Values from experiment

- Si (interstitial Cu, intrinsic diffusion without acceptor pairing, for Cu): diffusion prefactor D0 (lab-measured) 0.0003 cm²/s
- Ni (polycrystal, for Nd, 973 to 1373 K): diffusion prefactor D0 (lab-measured) 0.44 cm²/s